[measured] Au0.504Ag0.496 (approximate, alloy composition given in wt%, 373 K): thermal conductivity = 89 W/(m K)
[measured] Si3N4 (β, along c): thermal conductivity = 180 W/(m K)
[measured] Ta (280 K): thermal conductivity = 57.7 W/(m K)
[measured] ZrN: thermal conductivity = 16.7 W/(m K)
[measured] Bi4(SiO4)3 (ceramic, sintered at 900 °C): thermal conductivity = 2.82 W/(m K)
[measured] SiC (ceramic, 97% dense, 293 K): thermal conductivity = 170 W/(m K)
[measured] Nb0.05Ta0.95 (4.2 K): thermal conductivity = 17.5 W/(m K)
[measured] Cu (residual resistivity ratio 50, 70 K): thermal conductivity = 561.1 W/(m K)
[measured] Ga (solid): thermal conductivity = 33.68 W/(m K)
[measured] Si (undoped, 298 K): thermal conductivity = 145 W/(m K)
[measured] SiO2 (amorphous, quartz glass, 273 K): thermal conductivity = 1.39 W/(m K)
[measured] Be: thermal conductivity = 169.5 W/(m K)
[measured] Na0.04Ca0.96Al1.96Si2.04O8 (anorthite, 298 K): thermal conductivity = 1.68 W/(m K)
[measured] Fe (approximate bulk value, 298 K): thermal conductivity = 80 W/(m K)
[measured] Zn (288 K): thermal conductivity = 106.5 W/(m K)
[measured] Si3N4 (ceramic, engineering ceramic, approximate): thermal conductivity = 17 W/(m K)
[measured] Bi (in the basal plane, 291 K): thermal conductivity = 9.25 W/(m K)
[measured] UO2 (O/U 2.00, 5.3% porosity, 1070 K): thermal conductivity = 3.7 W/(m K)
[measured] Ag0.015Sn0.985Se (polycrystal, p-type, 773 K): thermal conductivity = 0.3 W/(m K)
[measured] PbTe0.997I0.003 (Fm-3m, rock-salt, lattice part, n-type, iodine-doped, 298 K): thermal conductivity = 3.1 W/(m K)
[measured] La (P63/mmc, α): thermal conductivity = 13.5 W/(m K)
[measured] ZrC (face-centred cubic, 2473 K): thermal conductivity = 46.9 W/(m K)
[measured] Tl (194 K): thermal conductivity = 49 W/(m K)
[measured] C (Fd-3m, film, diamond, 300 um thick, hot filament CVD): thermal conductivity = 1600 W/(m K)